Sm₂O₃
Band gap: 5.0 eV

Sm₂Mn₃Sb₄S₁₂
Band gap: 1.5 eV